Measured properties

## H2O (ice, 150 K)
Experimental results
elastic constant C44: 3.2 GPa

## Au (fcc)
Experimental results
elastic constant C44: 40 GPa

## Cu (Fm-3m, fcc, 298 K)
Experimental results
elastic constant C44: 76 GPa

## Lu (P63/mmc, hcp, 147.4 K)
Experimental results
elastic constant C44: 28 GPa